{"formula": "CuI (at 632.8 nm)", "source": "measured", "refractive index": 2.3}
{"formula": "Ca1.7Na0.3Al1.7Si1.3O7 (at 589 nm, along c)", "source": "measured", "refractive index": 1.6}
{"formula": "BaB2O4 (R3c, at 404.16 nm, β, along c)", "source": "measured", "refractive index": 1.6}
{"formula": "Al2O3 (at 694 nm, ruby, Cr-doped laser crystal)", "source": "measured", "refractive index": 1.8}
{"formula": "NaNO3 (R-3c, at 527 nm, calcite type, in the basal plane, 290 K)", "source": "measured", "refractive index": 1.6}
{"formula": "CsBr (at 33000 nm, 300 K)", "source": "measured", "refractive index": 1.6}
{"formula": "CuZn(CO3)(OH)2 (at 589 nm, rosasite, greatest principal value)", "source": "measured", "refractive index": 1.8}
{"formula": "CdCl2(H2O)2.5 (at 589 nm, monoclinic, biaxial crystal)", "source": "measured", "refractive index": 1.7}
{"formula": "MgSO4(H2O)4 (P21/c, at 589 nm, starkeyite, greatest principal value)", "source": "measured", "refractive index": 1.5}
{"formula": "SiC (at 632.8 nm)", "source": "measured", "refractive index": 2.7}
{"formula": "SiO (film, at 550 nm)", "source": "measured", "refractive index": 1.7}
{"formula": "SrCl2(H2O)6 (at 589 nm, along c, 298 K)", "source": "measured", "refractive index": 1.5}
{"formula": "Fe2(SO4)2(OH)2(H2O)7 (at 589 nm, hohmannite, Knoxville sample, least principal value)", "source": "measured", "refractive index": 1.6}
{"formula": "Ag3AsS3 (at 670.8 nm, proustite, in the basal plane, 298 K)", "source": "measured", "refractive index": 3}
{"formula": "CaFeAlSiO6 (at 589 nm, clinopyroxene, least principal value)", "source": "measured", "refractive index": 1.9}
{"formula": "MgSO4 (293 K)", "source": "measured", "refractive index": 1.6}
{"formula": "Fe3Si4O10(OH)2 (at 589 nm, minnesotaite, synthetic, least principal value)", "source": "measured", "refractive index": 1.6}
{"formula": "Pb3O4 (at 589 nm, minium, in the basal plane)", "source": "measured", "refractive index": 2.4}
{"formula": "Si3N4 (amorphous, film, LPCVD at 700-800 C, 4-8 mol% H)", "source": "measured", "refractive index": 2}
{"formula": "Al2SiO5 (Pnnm, at 589 nm, andalusite, greatest principal value)", "source": "measured", "refractive index": 1.6}
{"formula": "AlN (P63mc, at 589 nm, wurtzite (B4), along c)", "source": "measured", "refractive index": 2.2}
{"formula": "LiF (at 84.92 nm)", "source": "measured", "refractive index": 1.2}
{"formula": "KCl (293 K)", "source": "measured", "refractive index": 1.5}
{"formula": "SiO2 (amorphous, at 587.6 nm, synthetic fused silica, Corning 7980)", "source": "measured", "refractive index": 1.5}